Some typical values of the band gap are 0 eV for YOs₄P₁₂, 1.4 eV for osmium disilicide (OsSi₂), 0 eV for SrOs₄As₁₂, 0 eV for W₃Os, 0 eV for PrOs₄P₁₂, 0 eV for OsTi, 2.3 eV for osmium sesquisilicide (Os₂Si₃), 0.9 eV for OsAs₂, 0 eV for YbOs₄Sb₁₂ and 0 eV for Os₂Lu.